Experimental results

[experimental] HfN (load 100 g): microindentation hardness = 1600 kgf/mm²
[experimental] MoC: microindentation hardness = 1499 kgf/mm²
[experimental] InSb ((110) face, 3e+16 carriers per cm³, n-type, 50 g load, mechanically polished): microindentation hardness = 222 kgf/mm²